Experimental results

[measured] FeTe1.45 (powder, single doublet, paramagnetic state, for Fe, 298 K): quadrupole splitting = 0.33 mm/s
[measured] FeGa2O4 (Fd-3m, spinel, black, 48 h in vacuum at 1000 °C, for Fe, 77 K): quadrupole splitting = 2.3 mm/s